Values from experiment

## Sb (III, 298 K)
Lab-measured results
heat capacity: 25.23 J/(mol K)

## P (white, 298 K)
Lab-measured results
heat capacity: 25.5 J/(mol K)

## Th (mean over the temperature range, 273 to 373 K)
Lab-measured results
heat capacity: 26.77 J/(mol K)

## NiS (millerite, 298 K)
Lab-measured results
heat capacity: 47.11 J/(mol K)

## SrSO4 (celestine, mean over the temperature range, 291 to 324 K)
Lab-measured results
heat capacity: 104 J/(mol K)

## Na (1858 data)
Lab-measured results
heat capacity: 28.22 J/(mol K)

## Co2Si (298.15 K)
Lab-measured results
heat capacity: 70.67 J/(mol K)

## Na
Lab-measured results
heat capacity: 28.38 J/(mol K)

## CdSe (P63mc)
Lab-measured results
heat capacity: 48.2 J/(mol K)

## Hf (hexagonal)
Lab-measured results
heat capacity: 25 J/(mol K)

## SiC (CVD)
Lab-measured results
heat capacity: 26.4 J/(mol K)

## Mg (ordinary temperatures)
Lab-measured results
heat capacity: 25.6 J/(mol K)

## GaN
Lab-measured results
heat capacity: 36 J/(mol K)

## SiO2 (amorphous, fused quartz, 300 K)
Lab-measured results
heat capacity: 44.7 J/(mol K)

## V (298 K)
Lab-measured results
heat capacity: 24.45 J/(mol K)

## PdO (298.15 K)
Lab-measured results
heat capacity: 31.51 J/(mol K)